For LaPd₂Sb₂, the forbidden gap is zero.

CePdIn has a forbidden gap of 0 eV. It is a metal.

PdSbSe is a metallic conductor, and has no forbidden gap.

SrPdGe₃ has no forbidden gap: it is a metal.